CeC2 (298 K) by measurement -> standard entropy 90.4 J/(mol K)